Experimental results

As measured, GdAl2 is found to have a Curie temperature of 176 K.
FeHf2H3 (Fd-3m, Ti2Ni type) was studied experimentally, and its Curie temperature equals 73 K.
LaKMn0.8Fe0.2MoO6 (P222, polycrystal, orthorhombic double perovskite, at 500 Oe) was studied experimentally, and its Curie temperature equals 110 K.
CsMnCr(CN)6 was studied experimentally, and its Curie temperature equals 90 K.
As measured, Eu0.96Gd0.04O is found to have a Curie temperature of 135 K.
NdRu4As12 (Im-3, filled skutterudite) was studied experimentally, and its Curie temperature equals 2.3 K.
La0.85K0.15MnO3 was studied experimentally, and its Curie temperature equals 238 K.
FeO(OH) (δ (feroxyhyte)) was studied experimentally, and its Curie temperature equals 450 K.
As measured, La0.55Y0.15Ca0.3MnO3 (ceramic, orthorhombic perovskite, broad transition, antiferromagnetic component at low temperature) is found to have a Curie temperature of 95 K.
As measured, EuH2 is found to have a Curie temperature of 18 K.
EuErCuSe3 (Cmcm, KZrCuS3 type, ferrimagnetic to paramagnetic) was studied experimentally, and its Curie temperature equals 4.7 K.
La0.7Sr0.3MnO3 (cubic, approximate) was studied experimentally, and its Curie temperature equals 360 K.
As measured, Y2.37Gd0.6Dy0.03Fe5O12 (polycrystal, garnet) is found to have a Curie temperature of 560 K.
Fe3C was studied experimentally, and its Curie temperature equals 475 K.
CdCr2Se4 was studied experimentally, and its Curie temperature equals 127.67 K.
As measured, NdN (ceramic) is found to have a Curie temperature of 27.6 K.